Reported measurements

Q: What Knoop hardness has been measured for CrN?
A: 1100 kgf/mm².